compound	refractive index (measured)
PbS2O6(H2O)4 (at 579 nm, rhombohedral, in the basal plane)	1.6
ZnS (F-43m, at 600 nm, sphalerite, synthetic)	2.4
NaHCO3(H3BO3)(H2O)2 (C2, at 589 nm, qilianshanite, middle principal value)	1.5
K2S2O8 (at 589 nm, greatest principal value)	1.6
SiO2 (amorphous, film, at 1600 nm, evaporated)	1.4
CoSO4(H2O) (at 589 nm, greatest principal value)	1.6
NaErF4 (P-6, hexagonal, along c)	1.5
Na2Ca5(SO4)6(H2O)3 (at 589 nm, greatest principal value)	1.6
CaF2 (Fm-3m, at 190 nm, fluorite, relative to air, 293 K)	1.5
NaCa3(UO2)(CO3)3(SO4)F(H2O)10 (at 589 nm, schroeckingerite, least principal value)	1.5
Mn5(OH)4(AsO4)2 (P212121, at 589 nm, arsenoclasite, least principal value)	1.8
GaP (long-wavelength limit, n infinity)	3
KFe7(OH)7(PO4)5(H2O)8 (at 589 nm, greatest principal value)	1.8
HfO2 (film, at 550 nm, sputtered film)	2
NiSO4(H2O)7 (at 589 nm, orthorhombic, least principal value)	1.5
MgSO4(H2O)7 (P212121, at 687 nm, epsomite, least principal value)	1.4